When V (bcc, low hydrogen concentration, for H) is measured, the activation energy of diffusion is 0.05 eV.
Researchers measured K0.94Na0.06AlSi3O8 (C2/m, orthoclase, self-diffusion, cylindrical model, for K, 873 to 1073 K) and found that its activation energy of diffusion is 2.9574 eV.